Values from experiment

compound & method & density [g/cm³] \\
\hline
KAuBr4(H2O)2 (monoclinic) & experiment & 4.08 \\